Reported measurements

Si3N4 (P63/m, β, theoretical (X-ray) density) | experimental | density 3.194 g/cm³
SnTe (Fm-3m, NaCl structure) | experimental | density 6.51 g/cm³